According to lab measurements, Na0.6Sr0.2Zr2(PO4)3 (R-3c, ceramic) has a unit cell of a = 8.789 Å, c = 23.001 Å. In the laboratory, BaCuO2 (film, infinite-layer, epitaxial on SrTiO3) shows a unit cell of c = 4.08 Å.